Laboratory data

compound & method & static permittivity \\
\hline
Ba(Dy0.3Bi0.2Nb0.5)O3 (ceramic, microwave) & experiment & 48.6 \\
SiO2 (quartz, at 75 cm wavelength, in the basal plane) & experiment & 4.32 \\
PbNb2O6 (ceramic, poled ceramic) & experiment & 225 \\
TlGaSe2 (approximate, weakly dependent on temperature and frequency, along c) & experiment & 16 \\
I2 (component eps33, at 0.05-10 MHz, along c, 298 K) & experiment & 40 \\
KH2PO4 (KDP, clamped, in the basal plane) & experiment & 44 \\
K0.475Na0.475Li0.05Nb0.95Sb0.05O3 (ceramic, 298 K) & experiment & 1288 \\
La4Mg3W3O18 (ceramic, microwave frequency) & experiment & 24 \\
KTiOAsO4 (orthorhombic, unclamped, along x) & experiment & 12 \\
AlO(OH) (diaspore, radio frequencies, natural mineral, along a) & experiment & 7.7 \\
NbO2 (I41/a, low-temperature tetragonal, along c, 298 K) & experiment & 17.5 \\
BaTiO3 (tetragonal, 4mm, along a) & experiment & 3600 \\
Ga2O3 (β, at 5 to 500 kHz, 297 K) & experiment & 10.2 \\
Pb0.4Ca0.6(MgNb2)0.3233Sn0.03O3 (ceramic, at microwave frequency) & experiment & 63 \\
PbZr0.3Ti0.7O3 (film, (111)-textured sol-gel film on Pt/Si, along [111]) & experiment & 340 \\
Al2SiO4F2 (topaz, at 400 MHz, along a) & experiment & 6.65 \\